Values from experiment

| composition | valence band width [eV], lab-measured |
|---|---|
| KI | 2.8 |
| Ar (Fm-3m, fcc) | 1.7 |